{"formula": "Ni ((100) face, clean surface)", "source": "experimental", "work function [eV]": 4.8}